Ni (cubic) by measurement -> elastic constant C11 253 GPa